Laboratory data

InP (film, 4e+15 carriers per cm³, n-type, compensated, CBE-grown with bisphosphinoethane, Hall, 77 K) | experimental | electron mobility 22000 cm²/(V s)
GaSb (highest value obtained, drift, 300 K) | experimental | electron mobility 3750 cm²/(V s)
CdSe (intrinsic, low impurity concentration, 400 K) | experimental | electron mobility 500 cm²/(V s)
Ga0.47In0.53As (film, 1e+15 carriers per cm³, n-type, MOCVD layer, 77 K) | experimental | electron mobility 64000 cm²/(V s)